formula	standard entropy (experimental) [J/(mol K)]
CuInTe2 (integrated from measured Cp, 298 K)	180.8
SiO2 (298 K)	43.5